| Material | Band gap (eV) |
|---|---|
| K3Ta3B2O12 | 4.0 |
| holmium dodecaboride | 0 |
| La2CaB10O19 | 8.3 |
| indium(III) borate | 5.3 |